NiTi (monoclinic 2H martensite) | lab-measured | monoclinic angle β 96.8 °
Ag2SiS3 (monoclinic) | lab-measured | monoclinic angle β 118.66 °
Gd3(BO3)2F3 (powder, synthesised at 3 GPa) | lab-measured | monoclinic angle β 97.2 °
OsAsS (arsenopyrite type, 298 K) | lab-measured | monoclinic angle β 111.9 °
Fe0.95Cu0.05NbO4 (polycrystal, monoclinic, nominal composition, 298 K) | lab-measured | monoclinic angle β 90.13 °
Al13Co4 (monoclinic Al13Os4 type) | lab-measured | monoclinic angle β 116 °
Na2Mn(SO4)2(H2O)2 (powder) | lab-measured | monoclinic angle β 106.05 °
As2Se3 | lab-measured | monoclinic angle β 90.458 °
NaCaAlF6(H2O) (thomsenolite) | lab-measured | monoclinic angle β 96.43 °
MnF3 | lab-measured | monoclinic angle β 92.7 °
BaBr2(H2O)2 (monoclinic) | lab-measured | monoclinic angle β 113.61 °
SrNb2O6 (powder) | lab-measured | monoclinic angle β 90.372 °
Ce3I(SiS4)2 (monoclinic) | lab-measured | monoclinic angle β 97.935 °
MnCl2(H2O)4 | lab-measured | monoclinic angle β 99.75 °
Dy(OH)WO4 (monoclinic P21/c) | lab-measured | monoclinic angle β 114.68 °
CsMnF4(H2O)2 (monoclinic, C2/c) | lab-measured | monoclinic angle β 121.77 °
KZrF5(H2O) | lab-measured | monoclinic angle β 99.62 °
LaNb3O9 (monoclinic) | lab-measured | monoclinic angle β 92.198 °
(UO2)2(SO4)2(H2O)5 (shumwayite) | lab-measured | monoclinic angle β 90.919 °
NaMnFeAl(PO4)3 (rosemaryite) | lab-measured | monoclinic angle β 114.45 °
Ba2Ge2S6 (monoclinic) | lab-measured | monoclinic angle β 115.71 °
BiVO4 (powder, monoclinic scheelite, calcined at 700 C, minor tetragonal phase present) | lab-measured | monoclinic angle β 90.349 °
Ni44Co6Mn40Sn10 (monoclinic martensite) | lab-measured | monoclinic angle β 87.05 °
CaAl2O4 | lab-measured | monoclinic angle β 90.1 °